{"formula": "K4Nb6Cl18 (within Nb6 octahedron, for Nb-Nb)", "source": "experimental", "bond length [Å]": 2.9}
{"formula": "Se (amorphous, first maximum of radial distribution curve, for Se-Se)", "source": "experimental", "bond length [Å]": 2.3}
{"formula": "AlAs (deduced from lattice constant, for Al-As)", "source": "experimental", "bond length [Å]": 2.5}
{"formula": "TaSe3 (P21/m, monoclinic, shortest anion-anion pair, for Se-Se)", "source": "experimental", "bond length [Å]": 2.6}
{"formula": "ScBO3 (R-3c, calcite type, for B-O, 298 K)", "source": "experimental", "bond length [Å]": 1.4}
{"formula": "PdPS (Pbcn, PdPS type, orthorhombic, for Pd-S)", "source": "experimental", "bond length [Å]": 2.4}
{"formula": "Cu0.85V2O5 (Cm, ε, monoclinic, shortest bond at V3 site, for V-O)", "source": "experimental", "bond length [Å]": 1.7}
{"formula": "AgO (film, Ag+ site, linear twofold, oxygen-deficient anodic film, for Ag-O)", "source": "experimental", "bond length [Å]": 2.2}
{"formula": "TiN (shortest metal-metal distance, not Ti-N, for Ti-Ti)", "source": "experimental", "bond length [Å]": 3}
{"formula": "(NH4)2Zn(NH3)2(CrO4)2 (O bound to Zn, for Cr-O)", "source": "experimental", "bond length [Å]": 1.7}
{"formula": "C (graphite, within a layer, for C-C)", "source": "experimental", "bond length [Å]": 1.4}
{"formula": "SrH2 (Pnma, orthorhombic, shorter of two listed distances, for Sr-H)", "source": "experimental", "bond length [Å]": 2.5}
{"formula": "Cs3CrCl6 (for Cr-Cl)", "source": "experimental", "bond length [Å]": 2.3}
{"formula": "In2O3 (Ia-3, C-type rare-earth oxide (bixbyite), In site 2, longest of three distances, for In-O)", "source": "experimental", "bond length [Å]": 2.2}
{"formula": "MnF2 (P42/mnm, rutile, four equatorial bonds of octahedron, for Mn-F)", "source": "experimental", "bond length [Å]": 2.1}
{"formula": "NiAs2 (Pnnm, h, marcasite type, for As-As, 298 K)", "source": "experimental", "bond length [Å]": 2.4}
{"formula": "AgZnF3 (perovskite, for Ag-F)", "source": "experimental", "bond length [Å]": 2.8}
{"formula": "CeAl (CeAl type, oC16, for Al-Al)", "source": "experimental", "bond length [Å]": 2.6}
{"formula": "CuO (mean metal-oxygen distance in coordination shell, for Cu-O)", "source": "experimental", "bond length [Å]": 1.9}
{"formula": "Pd80Ge20 (amorphous, for Ge-Pd, 298 K)", "source": "experimental", "bond length [Å]": 2.5}
{"formula": "TiO2 (Pbca, brookite, Ti-O(Ia) bond, for Ti-O, 898 K)", "source": "experimental", "bond length [Å]": 2}
{"formula": "K3FeO4 (average Fe-O distance, for Fe-O)", "source": "experimental", "bond length [Å]": 1.7}
{"formula": "Ne (Fm-3m, fcc, extrapolated to 0 K and zero pressure, for Ne-Ne, 0 K)", "source": "experimental", "bond length [Å]": 3.1}
{"formula": "Na2Pd(CN)4(H2O)3 (ion 2, C2-N2, uncorrected for thermal motion, for C-N)", "source": "experimental", "bond length [Å]": 1.2}